Laboratory data

Ca3Si2O7 (rankinite, 298 K) by measurement -> standard entropy 50.38 cal/(mol K)
WO2 (monoclinic, 298 K) by measurement -> standard entropy 12.08 cal/(mol K)
FeOOH (goethite (α), 298 K) by measurement -> standard entropy 14.43 cal/(mol K)
AgI (iodargyrite, 298 K) by measurement -> standard entropy 27.6 cal/(mol K)
Gd2O3 (cubic, 298 K) by measurement -> standard entropy 36 cal/(mol K)
FeOOH (goethite, 298 K) by measurement -> standard entropy 14.7 cal/(mol K)
KOH (298 K) by measurement -> standard entropy 18.96 cal/(mol K)
Ni0.4667Se0.5333 (S minus S0, zero-point entropy excluded, 298.15 K) by measurement -> standard entropy 8.608 cal/(mol K)